Reported measurements

According to lab measurements, Zr0.6971Gd0.3029O1.84855 (Fm-3m, fluorite) has a density of 6.702 g/cm³.

According to lab measurements, AgBiS2 (473 K) has a density of 6.9 g/cm³.

In the laboratory, As2O3 (273 K) shows a density of 3.873 g/cm³.

According to lab measurements, GdCa4O(BO3)3 (calculated from X-ray cell) has a density of 3.736 g/cm³.

According to lab measurements, Yb2(SeO4)3(H2O)8 has a density of 3.3 g/cm³.

In the laboratory, AgAsS2 (C2/c, smithite, directly measured on mineral) shows a density of 4.88 g/cm³.

According to lab measurements, FePO4(H2O)2 (phosphosiderite) has a density of 2.7 g/cm³.

In the laboratory, As2O3 (amorphous) shows a density of 3.704 g/cm³.